Experimental results

## MgAl2O4 (isothermal, 750 K)
Lab-measured results
bulk modulus: 192.7 GPa

## Mg5(SiO4)2(OH)2 (chondrodite, synthetic, isothermal, 298 K)
Lab-measured results
bulk modulus: 115.7 GPa

## MgGeO3 (R-3, powder, ilmenite, isothermal, K' assumed 4)
Lab-measured results
bulk modulus: 187 GPa

## Pd77.5Cu6Si16.5 (amorphous)
Lab-measured results
bulk modulus: 182 GPa

## MgSiO3 (orthorhombic perovskite, adiabatic, 298 K)
Lab-measured results
bulk modulus: 246 GPa

## Mg0.42Fe0.54O (Fm-3m, halite)
Lab-measured results
bulk modulus: 156 GPa

## TiC0.96
Lab-measured results
bulk modulus: 272 GPa

## SiO2 (P42/mnm, stishovite, isothermal, Birch-Murnaghan curve with K' set to 0)
Lab-measured results
bulk modulus: 301 GPa

## Pu (monoclinic)
Lab-measured results
bulk modulus: 53.5 GPa

## NH4ClO4 (solid, isothermal, FC-75 or NaCl medium, 298 K)
Lab-measured results
bulk modulus: 12.7 GPa

## Li (298 K)
Lab-measured results
bulk modulus: 12 GPa

## GaSb (polycrystal, 298 K)
Lab-measured results
bulk modulus: 56 GPa

## CsGa(SO4)2(H2O)12 (alum, from single-crystal elastic constants, 298 K)
Lab-measured results
bulk modulus: 20.4 GPa

## Pb (298 K)
Lab-measured results
bulk modulus: 41.19 GPa

## Ba (300 K)
Lab-measured results
bulk modulus: 10.3 GPa

## CoSO4(H2O)7 (Reuss value from measured single-crystal elastic constants, 298 K)
Lab-measured results
bulk modulus: 23 GPa

## C (diamond, adiabatic, from single-crystal constants, 298 K)
Lab-measured results
bulk modulus: 443 GPa

## Ge (from single-crystal elastic constants, 77.2 K)
Lab-measured results
bulk modulus: 76.5 GPa

## MnTe2 (Pnnm, marcasite)
Lab-measured results
bulk modulus: 36 GPa

## InP (4-coordinated)
Lab-measured results
bulk modulus: 76 GPa

## Zn (adiabatic, from linear fit to elastic data, 655.5 K)
Lab-measured results
bulk modulus: 55.9 GPa

## CaSiO3 (Pm-3m, cubic perovskite, isothermal, 300 K)
Lab-measured results
bulk modulus: 236 GPa

## UCo2
Lab-measured results
bulk modulus: 157.5 GPa

## GdMnO3 (Pnma, powder, orthorhombic distorted perovskite, Birch-Murnaghan fit, 298 K)
Lab-measured results
bulk modulus: 190 GPa

## Pb (Im-3m, bcc, high-pressure phase, extrapolated to zero pressure)
Lab-measured results
bulk modulus: 29.02 GPa

## Ti
Lab-measured results
bulk modulus: 107.5 GPa

## Ge (cubic, 298 K)
Lab-measured results
bulk modulus: 75.02 GPa

## Y3Al5O12 (Ia-3d, garnet)
Lab-measured results
bulk modulus: 187 GPa

## MgO (adiabatic, 1000 K)
Lab-measured results
bulk modulus: 151.1 GPa

## LiI (Fm-3m, rock salt, from stiffness constants)
Lab-measured results
bulk modulus: 18.83 GPa

## SiO2 (amorphous, fused silica, approximate value)
Lab-measured results
bulk modulus: 37 GPa

## Li
Lab-measured results
bulk modulus: 12.6 GPa